composition	thermal conductivity (experimental) [W/(m K)]
K (Im-3m, bcc, 298 K)	102
Ti2AlC (211 MAX phase, 298 K)	33
Nb (298 K)	50.2
MoSi2 (36.9% bound Si, 293 K)	48.74
Ag (pure, 273 K)	410
Al62.5Cu24.5Fe13 (quasicrystal, 298 K)	1.8
SiC (ceramic, β cubic, CVD, 400 K)	121
CsBr (Pm-3m, CsCl structure, 298 K)	0.86
Cu (at 0 or 20 C)	393
Ga (Cmce, polycrystal, orthorhombic, 303 K)	33.49
Be3Al2Si6O18 (P6/mcc, beryl, in the basal plane, 298 K)	7.8
Al2O3 (R-3c, α, corundum, 298 K)	41.84
Al6Si2O13 (ceramic, mullite, 293 K)	4
Hg (solid, along c, 80 K)	40
Al2O3 (ceramic, 99% grade alumina, typical value)	29
Si (amorphous)	1.5
Ag (273 K)	418.3
Cu (electrolytic tough pitch, 298 K)	389
Y3Al5O12 (ceramic)	11.7
Cu0.706Zn0.294 (brass with 30% Zn, taken as weight percent, 673 K)	133
Au (338 K)	296
Bi2Te3 (approximate, 298 K)	1.5
Ag (purity above 99.98%, 373.15 K)	416.35
ZnS	19
Al2O3 (ceramic, 99+% alumina, sintered, 366 K)	25.1
AgGaSe2	1
SiC (ceramic, pressureless sintered, density 3.15 g/cm3)	92
Cd (273 K)	92.05
Cd (293 K)	90.86
Be (99.5% pure, 373 K)	190.73
Al2O3 (ceramic, commercial sintered alumina, 99.7 wt% Al2O3, density 3.88, 673 K)	14.8
H2O (ice)	2.2